{"formula": "Al2Si2O5(OH)4 (powder, kaolinite, natural mineral in iron ore)", "source": "measured", "unit cell": "a = 5.21 Å, b = 8.92 Å, c = 7.38 Å"}
{"formula": "SeNb2F14", "source": "measured", "unit cell": "a = 7.6 Å, b = 17.38 Å, c = 8.8 Å"}
{"formula": "Fe (Im-3m, bcc)", "source": "measured", "unit cell": "a = 2.86 Å"}
{"formula": "CdS (F-43m, zincblende, synthetic)", "source": "measured", "unit cell": "a = 5.82 Å"}
{"formula": "YbNiB4 (YCrB4 type, 298 K)", "source": "measured", "unit cell": "a = 5.86 Å"}
{"formula": "KCuBr3", "source": "measured", "unit cell": "a = 9.29 Å, b = 14.43 Å, c = 4.28 Å"}
{"formula": "Pr0.64Ca0.36MnO3 (polycrystal)", "source": "measured", "unit cell": "a = 5.41 Å, b = 5.44 Å, c = 7.68 Å"}
{"formula": "PrVO3 (perovskite, cubic or pseudocubic cell)", "source": "measured", "unit cell": "a = 3.89 Å"}
{"formula": "BaZrO3 (cubic perovskite)", "source": "measured", "unit cell": "a = 4.19 Å"}
{"formula": "Na2MnP2O7 (triclinic)", "source": "measured", "unit cell": "a = 5.32 Å, b = 6.58 Å, c = 9.41 Å"}
{"formula": "Al2Si2O5(OH)4 (kaolinite)", "source": "measured", "unit cell": "a = 5.14 Å, b = 8.93 Å, c = 7.37 Å"}
{"formula": "AlOOH (diaspore)", "source": "measured", "unit cell": "a = 4.4 Å, b = 9.43 Å, c = 2.84 Å"}
{"formula": "KAlSi3O8 (sanidine, heat-treated natural specimen)", "source": "measured", "unit cell": "a = 8.56 Å, b = 13.03 Å, c = 7.17 Å"}
{"formula": "Be13U (cF112)", "source": "measured", "unit cell": "a = 10.25 Å"}
{"formula": "BaPb0.75Sb0.25O3 (tetragonal perovskite, 298 K)", "source": "measured", "unit cell": "a = 6.03 Å, c = 8.51 Å"}
{"formula": "CaO (face-centred cubic)", "source": "measured", "unit cell": "a = 4.81 Å"}